{"formula": "In2O3 (film, 2.5e+19 carriers per cm³, undoped, ALD film)", "source": "measured", "electron mobility [cm²/(V s)]": 72}
{"formula": "Pb0.95Gd0.05Te (4e+19 carriers per cm³, n-type, liquid helium temperature, Hall, 4.2 K)", "source": "measured", "electron mobility [cm²/(V s)]": 11000}